| compound | Néel temperature [K], lab-measured |
|---|---|
| NdBa2Cu3O6.78 (powder, Nd sublattice, two-dimensional ordering) | 1.5 |
| MnS (fcc Mn lattice) | 160 |
| NdB6 | 7.5 |
| NiCl2(H2O)6 (C2/m) | 5.3 |